Reported measurements

Experiments find that Ti3AlC2 (polycrystal, 312 MAX phase, 298 K) has a Young's modulus of 260 GPa.
Experiment gives Cu (644 K) a Young's modulus of 94 GPa.
Experiment gives SiO2 (amorphous, fused silica) a Young's modulus of 72 GPa.
Experiments find that ZrH0.72 (1200 K) has a Young's modulus of 30 GPa.
Experiment gives C (diamond, approximate value) a Young's modulus of 1140 GPa.
Experiment gives KI (polycrystal, 298 K) a Young's modulus of 15 GPa.
Experiment gives SiC (film, polycrystalline LPCVD film, boron-doped, source gas B/Si 0.02) a Young's modulus of 600 GPa.
Experiments find that Cu (annealed, 293 K) has a Young's modulus of 128 GPa.